Values from experiment

Si (for Cr) by measurement -> activation energy of diffusion 1 eV
Ge (for Au, 873 to 1173 K) by measurement -> activation energy of diffusion 2.5 eV
Pr (bcc, for Pr) by measurement -> activation energy of diffusion 1.31 eV
Zr0.84Ca0.16O1.84 (Fm-3m, fluorite, for Zr, 1973 to 2423 K) by measurement -> activation energy of diffusion 4.0112 eV
Si (migration enthalpy of interstitial metal, intrinsic silicon, approximate, for Ti) by measurement -> activation energy of diffusion 1.8 eV
Mg2Al3 (interdiffusion, for Al) by measurement -> activation energy of diffusion 0.58919 eV
Fe (self-diffusion, for Fe) by measurement -> activation energy of diffusion 2.45 eV
Al (Fm-3m, fcc, for Al) by measurement -> activation energy of diffusion 1.3963 eV
Si (p-type; n-type practically the same, for W, 1223 to 1523 K) by measurement -> activation energy of diffusion 2.12 eV
Si (extrinsic, p > ni; D proportional to p/ni, for B) by measurement -> activation energy of diffusion 3.46 eV
Si (intrinsic diffusion conditions, for P) by measurement -> activation energy of diffusion 3.69 eV
Fe (γ, for N) by measurement -> activation energy of diffusion 1.503 eV